composition & method & density [g/cm³] \\
\hline
SiO2 (amorphous, fused silica, theoretical density) & experiment & 2.2 \\